Experiments find that Fe0.3Co0.7Si (cubic, helimagnetic ordering (long-period helix)) has a Néel temperature of 8.8 K. Experiment gives DyH2 (Fm-3m, β, CaF2 type) a Néel temperature of 3.5 K. Experiment gives Mn3Ge (hexagonal) a Néel temperature of 370 K. Experiment gives La0.5Ca0.5MnO3 (approximate, first-order with charge ordering, lower value of thermal hysteresis, in 1 T field) a Néel temperature of 150 K. Experiment gives Eu (bcc, first-order transition) a Néel temperature of 89 K. Experiment gives LaFe11.44Al1.56 (Fm-3c, NaZn13 type, becomes ferromagnetic below 127 K) a Néel temperature of 186 K. Experiments find that MnCl2 (R-3m, CdCl2 type, zero field, upper of two transitions) has a Néel temperature of 1.96 K. Experiment gives TbFe0.9Co0.1O3 a Néel temperature of 570 K. Experiments find that EuFe1.9Co0.1As2 (I4/mmm, polycrystal, BaAl4 type, ordering of Eu2+ moments) has a Néel temperature of 14.8 K. Experiments find that CuFeS2 (I-42d, chalcopyrite) has a Néel temperature of 853 K. Experiment gives YBa2Cu2.97Fe0.03O6.2 (k=[1/2,1/2,1/2]) a Néel temperature of 410 K. Experiment gives SrMnO3 (4H, three-dimensional order; dimer spins align below 350 K) a Néel temperature of 270 K.